Reported measurements

formula & method & Curie-Weiss temperature [K] \\
\hline
DyNi2B2C & experiment & -9.8 \\
GdNi5 & experiment & 30 \\
CrVF5 & experiment & -51 \\
PuC (Fm-3m, NaCl type) & experiment & 55.4 \\
KO2 (III) & experiment & -44 \\
Cr2O3 & experiment & -493 \\
Cr2WO6 (P42/mnm) & experiment & -196 \\
Na2Fe5Si8O22(OH)2 (crocidolite) & experiment & 27 \\